- Ni (at 500 nm): reflectance (experimental) 55 %
- Pt (at 650 nm, polished surface, 293 K): reflectance (experimental) 64 %
- Al (film, at 950 nm, evaporated): reflectance (experimental) 90 %
- ZnS (P63mc, at 546 nm, wurtzite, natural mineral, very low iron): reflectance (experimental) 16.1 %
- Ni (at 1400 nm): reflectance (experimental) 80 %
- Al (at 950 nm): reflectance (experimental) 91 %
- As (at 400 nm, native arsenic, mean over natural sample, unpolarised light): reflectance (experimental) 42.4 %
- FeSbS (P21/c, at 580 nm, gudmundite, R1, lower of two polarisations, natural mineral): reflectance (experimental) 50.8 %
- FeAs2 (at 400 nm, löllingite, in air, unpolarised, mean over grains, natural mineral): reflectance (experimental) 52.6 %
- Ni18Bi3AsS16 (at 589 nm, arsenohauchecornite, tetragonal, R2, higher of two polarised values): reflectance (experimental) 49.2 %
- As2S3 (amorphous, at 10000 nm): reflectance (experimental) 17 %
- Bi (at 400 nm, native bismuth, unpolarised, mean of many mineral grains): reflectance (experimental) 51.4 %
- Co3S4 (at 589 nm, linnaeite): reflectance (experimental) 49.6 %
- Bi (at 589 nm): reflectance (experimental) 68.8 %
- Mn3O4 (hausmannite, white light (3050 K source), relative to pyrite 54.5%, mean over orientations, 298 K): reflectance (experimental) 17.5 %
- Al (at 400 nm): reflectance (experimental) 91 %
- Cr (at 700 nm, mainly polished surfaces, 298 K): reflectance (experimental) 55.1 %
- As4S5 (at 625 nm, uzonite, R2, polished section): reflectance (experimental) 19.2 %
- FeS2 (Pnnm, polycrystal, at 600 nm, marcasite, mean over grains, unpolarised, in air): reflectance (experimental) 48.3 %
- Li (at 551 nm): reflectance (experimental) 89.2 %
- InAs (at 826.6 nm, derived from measured dielectric function): reflectance (experimental) 33.7 %
- NiS2 (Pa-3, at 700 nm, vaesite): reflectance (experimental) 33.6 %
- Ni (at 700 nm): reflectance (experimental) 69 %
- FeS2 (Pa-3, at 1000 nm, pyrite, in air, mean of natural samples): reflectance (experimental) 46.9 %
- CaCO3 (at 108000 nm, calcite): reflectance (experimental) 47.1 %
- Pd (at 700 nm, polished surface, 293 K): reflectance (experimental) 68 %
- NiAs2 (Pnnm, polycrystal, at 400 nm, rammelsbergite, mean, unpolarised, in air): reflectance (experimental) 56.7 %
- Fe (in air, visible light, rounded): reflectance (experimental) 65 %
- CuS (P63/mmc, at 540 nm, covellite, maximum): reflectance (experimental) 22 %
- Cu6Hg3Sb4S12 (at 460 nm, gruzdevite): reflectance (experimental) 33.1 %
- Al (film, at 650 nm, freshly evaporated mirror coating): reflectance (experimental) 90.3 %
- Ni (film, at 9000 nm, electrolytically deposited): reflectance (experimental) 95.6 %